Laboratory data

Task: give the experimental result for Ag (fcc, 100 K).
Answer: thermal conductivity 475 W/(m K)

Q: What thermal conductivity has been measured for Ag0.997Mg0.003 (40 K)?
A: 411.4 W/(m K).

Q: What thermal conductivity has been measured for Cu0.669Mn0.331 (composition read as wt%, 293 K)?
A: 13 W/(m K).

Q: What thermal conductivity has been measured for Sn (film, electroplated)?
A: 62.8 W/(m K).

Q: What thermal conductivity has been measured for B (293 K)?
A: 31.7 W/(m K).

Task: give the experimental result for Pd (Fm-3m, fcc).
Answer: thermal conductivity 76.1 W/(m K)

Q: What thermal conductivity has been measured for Al2O3 (R-3c, ceramic, corundum, 99.5 wt% alumina, commercial substrate)?
A: 37.8 W/(m K).

Task: give the experimental result for SiC (ceramic, with 2% BeO additive).
Answer: thermal conductivity 270 W/(m K)

Task: give the experimental result for Ag (at 0 or 20 C, 293 K).
Answer: thermal conductivity 419 W/(m K)

Task: give the experimental result for Si3N4 (ceramic, fully dense, pressureless sintered after nitridation (NPS), 298 K).
Answer: thermal conductivity 20 W/(m K)

Q: What thermal conductivity has been measured for SiC (ceramic, sintered, then hot isostatically pressed, 293 K)?
A: 120 W/(m K).

Task: give the experimental result for ZrO2 (500 K).
Answer: thermal conductivity 2.1 W/(m K)